compound & method & Debye temperature [K] \\
\hline
W (chosen to fit specific heat at 100-300 K, calorimetric, 100 to 300 K) & experiment & 315 \\
Re (hexagonal, low-temperature value) & experiment & 416 \\
Na & experiment & 152 \\
Ti (mostly from very low temperature heat capacity, calorimetric) & experiment & 420 \\
Ge (diamond, 298 K) & experiment & 403 \\
MoS2 (from specific heat at T near half the Debye temperature, calorimetric) & experiment & 290 \\
Ni (limit T to 0 K, calorimetric) & experiment & 477 \\
Rb0.30MoO3 (blue bronze, calorimetric) & experiment & 310 \\
C (Fd-3m, diamond) & experiment & 2050 \\
Zr (fit where Cv is about half the Dulong-Petit value, calorimetric) & experiment & 250 \\
Y (limit T to 0 K, calorimetric) & experiment & 248 \\
Ar (solid, from heat capacity near T = half theta, calorimetric) & experiment & 90 \\
NaCl (Fm-3m, NaCl structure, low-temperature limit, elastic, 0 K) & experiment & 320.8 \\
WC (per gram-atom of alloy, calorimetric) & experiment & 621 \\
P (white, 0 K) & experiment & 193 \\
SnS (Pnma, orthorhombic, 80 K) & experiment & 270 \\
GaSb (zincblende, 300 K) & experiment & 266 \\
Ge (Debye fit to heat capacity where Cv is about half the Dulong-Petit value, calorimetric) & experiment & 360 \\
Si (Fd-3m, diamond, calorimetric, 0 K) & experiment & 645 \\
VO2.010 (powder, insulating phase, evaluated at 150 K, calorimetric, 150 K) & experiment & 1090 \\
Zn (effective value at T near half the Debye temperature, calorimetric) & experiment & 250 \\
Np (determined at low temperature) & experiment & 188 \\
PbTe (Fm-3m, powder, rocksalt, overall value, diffraction) & experiment & 135.2 \\
Re (high-temperature value, from half the Debye temperature up to it, calorimetric) & experiment & 290 \\
FeSe2 (low-temperature limit, near 0 K, calorimetric) & experiment & 366 \\
Dy (α', elastic, 0 K) & experiment & 183 \\
K (from heat capacity near half the Debye temperature, calorimetric) & experiment & 100 \\
Kr (solid, calorimetric) & experiment & 71.7 \\
RbCl (Fm-3m, rock salt, Hill average of single-crystal elastic constants, elastic, 300 K) & experiment & 166.6 \\
Cu2O (Pn-3m) & experiment & 188 \\
Pb0.884Cd0.116Te (from fit to thermal expansion of cell volume, diffraction) & experiment & 130.1 \\
Cs (low-temperature value) & experiment & 40 \\